Experimental results

- K2Mo2O7 (ceramic, microwave frequency, 94.1% dense, cold sintered at 120 C, 298 K): static permittivity (experimental) 9.8
- CaSO4 (anhydrite, at 1 MHz): static permittivity (experimental) 6.5
- Ba3ZnNb2O9 (ceramic, complex perovskite, at microwave frequency): static permittivity (experimental) 40
- Sm2BaCuO5 (ceramic, at 11.36 GHz): static permittivity (experimental) 19.6
- CaTiO3 (ceramic, at 1 MHz, commercial ceramic, 299 K): static permittivity (experimental) 167.5
- Al2O3 (at 1 MHz, 298 K): static permittivity (experimental) 9.3
- CaTiO3 (ceramic, orthorhombic, densest sample, sintered at 1250 C): static permittivity (experimental) 163
- Sb2O4 (Pna21, at 1.75-2 MHz): static permittivity (experimental) 10.1